PCl5 by measurement -> melting point 437.7 K
Al2O3 (α) by measurement -> melting point 2327 K
Ti (Im-3m, bcc) by measurement -> melting point 1950 K
Na2SO4(H2O)10 (incongruent) by measurement -> melting point 306 K
CdF2 (cubic) by measurement -> melting point 1370 K
RbCl by measurement -> melting point 988.15 K
ZnBr2 by measurement -> melting point 675 K
ZrO2 (listed for partially stabilised zirconia) by measurement -> melting point 2963 K